F (solid, 0 K) was studied experimentally, and its cohesive energy equals 0.84 eV per atom.

As measured, Ni3Al (Pm-3m, L1_2) is found to have a cohesive energy of 4.62 eV per atom.

K2O was studied experimentally, and its cohesive energy equals 2.72 eV per atom.

Ag (0 K) was studied experimentally, and its cohesive energy equals 2.98 eV per atom.

As measured, In (sublimation energy) is found to have a cohesive energy of 2.6 eV per atom.

Ni (sublimation energy) was studied experimentally, and its cohesive energy equals 4.435 eV per atom.

PbO (red, 0 K) was studied experimentally, and its cohesive energy equals 3.4214 eV per atom.

As measured, Rb is found to have a cohesive energy of 0.86 eV per atom.